Measured properties

PbMg2 (cubic) | measured | unit cell a = 6.85 Å
HgSb4S8 (livingstonite) | measured | unit cell b = 4.015 Å
La1.25Dy0.75CuO4 (P4/nmm, powder) | measured | unit cell a = 3.866 Å, c = 12.447 Å
InAl11O17 (beta alumina, ideal formula; beta alumina normally has excess cation) | measured | unit cell a = 5.599 Å, c = 22.9 Å
Nd4O4Se3 (powder, orthorhombic) | measured | unit cell a = 8.44 Å, b = 12.71 Å, c = 3.96 Å
NiFe3N (cubic, 293 K) | measured | unit cell a = 3.79 Å
SnSe (orthorhombic distorted rock salt, 300 K) | measured | unit cell a = 11.57 Å, b = 4.19 Å, c = 4.46 Å
Ba88Cu88O175Br2 (Im-3m) | measured | unit cell a = 18.3 Å
Ce (Fm-3m, α, fcc, collapsed phase, below 120 K at 1 atm) | measured | unit cell a = 4.85 Å
RuSe2 (Pa-3, pyrite type) | measured | unit cell a = 5.935 Å
Cs3Ho2Cl9 (R-3c, powder, Cs3Tl2Cl9 type) | measured | unit cell a = 13.053 Å, c = 18.32 Å
GeTe (Fm-3m, cubic) | measured | unit cell a = 6.02 Å
NaSbBrF3(H2O) | measured | unit cell a = 8.323 Å, b = 11.365 Å, c = 5.765 Å
CeOFeAs (P4/nmm, tetragonal, 175 K) | measured | unit cell a = 3.996 Å, c = 8.652 Å
Al3(UO2)(PO4)3(OH)2(H2O)13 (moreauite, monoclinic) | measured | unit cell a = 23.41 Å, b = 21.44 Å, c = 18.34 Å
Tb6Co2Ga (Ho6Co2Ga type) | measured | unit cell a = 9.349 Å, b = 9.48 Å, c = 9.878 Å
LuCrB4 (298 K) | measured | unit cell b = 11.374 Å
TiO2 (rutile) | measured | unit cell c = 3 Å
NdInAu (P-62m, powder, Fe2P type) | measured | unit cell a = 7.72 Å, c = 4.13 Å
Cu0.9559Ge0.0441 (fcc) | measured | unit cell a = 3.629 Å
Ho5Ir4Si10 (P4/mbm, Sc5Co4Si10 type) | measured | unit cell a = 12.554 Å, c = 4.215 Å
Ca10(SiO4)3(SO4)3(OH)2 (hydroxylellestadite, hexagonal) | measured | unit cell a = 9.496 Å
FeLiPO4 (olivine type, Pbnm setting) | measured | unit cell a = 4.67 Å, b = 10.34 Å, c = 6 Å
La2Ni22C3 (orthorhombic) | measured | unit cell a = 11.45 Å, b = 15.12 Å, c = 14.63 Å
H2Sb2O6(H2O) (Fd-3m, cubic) | measured | unit cell a = 10.365 Å
Ru (P63/mmc, hcp, 298 K) | measured | unit cell a = 2.71 Å, c = 4.28 Å
LiFeS2 (hexagonal, delithiated from Li2FeS2) | measured | unit cell a = 3.87 Å
SrRuO3 (perovskite) | measured | unit cell a = 3.93 Å
Fe2.95Sn0.05O4 (powder) | measured | unit cell a = 8.411 Å
V0.96Al0.04 (bcc, 298 K) | measured | unit cell a = 3.033 Å
HoBa2Cu3O7.02 (orthorhombic, 10 K) | measured | unit cell a = 3.815 Å, b = 3.882 Å, c = 11.635 Å
MnO (Fm-3m, rock-salt (NaCl type)) | measured | unit cell a = 4.48 Å